Reported measurements

When Hg0.45Cd0.55Te (n-type, 300 K) is measured, the electron mobility is 2000 cm²/(V s). Researchers measured ZnO (film, 1.2e+17 carriers per cm³, n-type, MBE on c-sapphire with annealed MgO buffer, Hall, 298 K) and found that its electron mobility is 120 cm²/(V s).